Values from experiment

- I2 (from heat capacity at T near half the Debye temperature, calorimetric): Debye temperature (measured) 105 K
- ZnSnP2 (I-42d, chalcopyrite): Debye temperature (measured) 352 K
- Fe (Im-3m, bcc, elastic, 298 K): Debye temperature (measured) 473 K
- Sn (elastic): Debye temperature (measured) 185 K
- Gd (low-temperature limit (0 K)): Debye temperature (measured) 182 K
- Hf0.5Ta0.5: Debye temperature (measured) 209 K
- Bi2Sr2CaCu2O8 (from fit with Schottky, linear, T^3 and T^5 terms, calorimetric): Debye temperature (measured) 217 K
- Ge (near 0 K, from T^3 law, calorimetric): Debye temperature (measured) 363 K
- LiBr (elastic): Debye temperature (measured) 248 K
- Cr (from heat capacity at T near half the Debye temperature, calorimetric): Debye temperature (measured) 405 K
- Nb0.9V0.1 (calorimetric): Debye temperature (measured) 263 K
- Cu (derived from measured sound speeds, elastic): Debye temperature (measured) 330 K